compound	density (measured) [g/cm³]
AlPO4(H2O)2 (rhombic)	2.54
AlO(OH) (diaspore)	3.378
Ag3Sb (dyscrasite, natural mineral)	9.74
Gd2S3 (cubic)	6.15
Cu(UO2)(OH)4 (P-1, vandenbrandeite, measured specific gravity)	5.03
Cr5Si3 (T1, tetragonal, calculated from X-ray lattice constants)	5.82
Pr2Fe14B (tetragonal)	7.43
K2SeO4 (Pnma, X-ray density)	3.052
Mn3B(PO4)(OH)6 (seamanite, directly measured density)	3.08
Ca2ZnSi2O7 (P-421m, melilite, 298 K)	3.357
LiSi10Al2ON15 (P31c, α'-sialon (α-Si3N4 type), observed density)	3.12
Al (grade labelled 28)	2.694